In the laboratory, Na2CrO4 shows a melting point of 1070 K. In the laboratory, Ag2SnSe3 (melting or peritectic decomposition) shows a melting point of 763 K. In the laboratory, Rb (I) shows a melting point of 312 K. According to lab measurements, BaMoO4 (I41/a, scheelite) has a melting point of 1673 K. According to lab measurements, UAl4 has a melting point of 1003 K. According to lab measurements, SnS has a melting point of 1153 K. According to lab measurements, LiZnP (F-43m, ZB) has a melting point of 1123 K. In the laboratory, Ge4SbTe5 (liquidus temperature) shows a melting point of 958 K. According to lab measurements, ThNb4O12 (tetragonal) has a melting point of 1661 K. In the laboratory, TbB6 (incongruent) shows a melting point of 2613 K. In the laboratory, LiZnAs shows a melting point of 1223 K. According to lab measurements, Eu2O3 (X-type cubic, recommended value) has a melting point of 2623 K. In the laboratory, V2B3 shows a melting point of 2926 K. In the laboratory, AgCl shows a melting point of 724 K. In the laboratory, N2 (solid, normal freezing point at 1 atm) shows a melting point of 63.3 K. In the laboratory, Mn shows a melting point of 1517 K. According to lab measurements, ScF3 has a melting point of 1822 K. In the laboratory, CuBr shows a melting point of 770.15 K. According to lab measurements, LiI(H2O)3 has a melting point of 346.15 K. According to lab measurements, LiIn has a melting point of 898 K. In the laboratory, Mg (hexagonal) shows a melting point of 922 K. According to lab measurements, Fe3Si has a melting point of 1543 K. In the laboratory, Ca shows a melting point of 1116 K. According to lab measurements, La2Si2O7 (incongruent) has a melting point of 2020 K. In the laboratory, Os (P63/mmc, hcp) shows a melting point of 3327 K. In the laboratory, MnTe (hexagonal) shows a melting point of 1470 K. According to lab measurements, NiO (I) has a melting point of 2263 K. According to lab measurements, PuBr3 has a melting point of 954.15 K. In the laboratory, ThO2 (Fm-3m, fluorite, congruent) shows a melting point of 3651 K. In the laboratory, PrSn3 shows a melting point of 1419 K. According to lab measurements, SrAl2Si2O8 has a melting point of 1935 K. In the laboratory, NiAl2O4 shows a melting point of 2383 K.